Reported measurements

Experiments find that Si (donor, interstitial-substitutional pair, activation energy, for FeAu pair) has a defect level above the valence band of 0.43 eV.

Experiment gives Ge (for Zn) a defect level above the valence band of 0.03 eV.

Experiments find that SiC (P63mc, 4H, acceptor, for Al) has a defect level above the valence band of 0.23 eV.

Experiment gives Ge (donor, substitutional, for Au) a defect level above the valence band of 0.04 eV.

Experiment gives ZnTe (acceptor, Zn site, for Na) a defect level above the valence band of 0.063 eV.

Experiments find that GaN (acceptor, hole trap in n-type, approximate, for Ga vacancy) has a defect level above the valence band of 0.9 eV.

Experiments find that C (Fd-3m, diamond, acceptor, approximate, for B) has a defect level above the valence band of 0.36 eV.

Experiments find that GaAs (film, hole trap, tentative assignment, DLTS activation energy, for Cu-dislocation complex) has a defect level above the valence band of 0.27 eV.

Experiment gives Ge (double acceptor, first level (0/-), for Zn) a defect level above the valence band of 0.03 eV.

Experiment gives GaAs (double acceptor, Cu on Ga site, for Cu) a defect level above the valence band of 0.5 eV.

Experiments find that Si (dominant recombination level, electron irradiated, for divacancy) has a defect level above the valence band of 0.71 eV.

Experiment gives Si (film, B1 line, Si-implanted epitaxial Si annealed at 600 C, for self-interstitial cluster) a defect level above the valence band of 0.33 eV.

Experiments find that GaAs (hole trap HL1, thermal emission energy, for Cr) has a defect level above the valence band of 0.89 eV.

Experiment gives GaAs (deep acceptor, Cr3+/Cr2+ transition, Ga site, approximate, for Cr) a defect level above the valence band of 0.78 eV.

Experiment gives Ge (acceptor, approximate value, for Al) a defect level above the valence band of 0.01 eV.

Experiments find that Si (positive charge state, p-type Czochralski, for divacancy) has a defect level above the valence band of 0.21 eV.

Experiment gives Si (acceptor, substitutional, for Cu) a defect level above the valence band of 0.46 eV.

Experiments find that Si (p-type, electron-irradiated at low temperature, for interstitial-boron complex (unstable)) has a defect level above the valence band of 0.53 eV.